Reported measurements

Pd0.689Co0.311 (film, electrodeposited from pyrophosphate bath) | experimental | resistivity 34 μΩ cm
U (α, 273 K) | experimental | resistivity 29 μΩ cm
Al (fcc, 80 K) | experimental | resistivity 0.24 μΩ cm
Fe (99.9% purity) | experimental | resistivity 10 μΩ cm
Th (fcc, annealed) | experimental | resistivity 15 μΩ cm
Ta (ideal resistivity, 250 K) | experimental | resistivity 11 μΩ cm
Th (fcc) | experimental | resistivity 16 μΩ cm
Sm (rhombohedral) | experimental | resistivity 92 μΩ cm